According to lab measurements, PtSe2Cl8 (orthorhombic) has a unit cell of a = 6.08 Å, b = 8.43 Å, c = 12.49 Å.
According to lab measurements, NaZr2P3O12 (powder, rhombohedral) has a unit cell of a = 8.8 Å, c = 22.8 Å.
According to lab measurements, BiMnO3 (ceramic, monoclinic perovskite) has a unit cell of a = 9.53 Å, b = 5.61 Å, c = 9.85 Å.
In the laboratory, U3O8 (δ) shows a unit cell of a = 6.7 Å, b = 12.46 Å, c = 8.53 Å.